Reported measurements

Q: What electron mobility has been measured for ZnO (P63mc, zincite, lattice mobility)?
A: 200 cm²/(V s).

Q: What electron mobility has been measured for SnO2 (P42/mnm, rutile, n-type, Hall, 300 K)?
A: 100 cm²/(V s).

Q: What electron mobility has been measured for In2Te3 (α, before quenching from 823 K, Hall, 298 K)?
A: 32 cm²/(V s).

Q: What electron mobility has been measured for GaN (film, 1e+18 carriers per cm³, n-type, unintentionally doped, laser-deposited on sapphire)?
A: 300 cm²/(V s).

Q: What electron mobility has been measured for In0.988Eu0.012Sb (film, 5e+17 carriers per cm³, n-type, MBE grown at 280 C, Hall, 300 K)?
A: 1000 cm²/(V s).

Task: give the experimental result for GaP (F-43m, zincblende, donor density about 1e17 cm-3, 300 K).
Answer: electron mobility 160 cm²/(V s)

Task: give the experimental result for KCl.
Answer: electron mobility 3 cm²/(V s)

Task: give the experimental result for CsBi4Te6 (1.5e+19 carriers per cm³, n-type, doped with 1.0% Te, Hall, 267 K).
Answer: electron mobility 415 cm²/(V s)